Values from experiment

composition & method & superconducting temperature [K] \\
\hline
RuSr1.5Ca0.5PbCu2O8 (polycrystal, 1212 type, tetragonal, zero resistance, oxygen-deficient (8-delta), annealed at 890 C) & experiment & 20 \\
In (zero field, SRD1000 reference sample) & experiment & 3.4 \\
NbC0.3N0.7 (Fm-3m, rocksalt, maximum in Nb(C,N) series, anion vacancies almost filled) & experiment & 18 \\
HgBa2CaCu2O6 (film, Hg-1212, highest value for epitaxial films made by cation exchange) & experiment & 124 \\
YBa2Cu3O6.83 (ceramic, orthorhombic, 10-90% transition width 4.8 K) & experiment & 89.3 \\
Hg (solid, isotopic mass 199.5 amu) & experiment & 4.185 \\
K0.3Fe2Se2(NH3)0.47 & experiment & 44 \\
Ba4C60 (body-centered orthorhombic) & experiment & 6.7 \\
LuNiBC & experiment & 2.9 \\
HgBa2Ca2Cu3O8 (Hg1223) & experiment & 135 \\
Bi2Sr2Ca2Cu3O10 (approximate) & experiment & 105 \\
Hg (solid, resistive transition) & experiment & 4.15 \\